Measured properties

## Sm0.4Zr0.6Fe10Si2 (I4/mmm, ThMn12 type, nominal composition)
Measured results
Curie temperature: 295 °C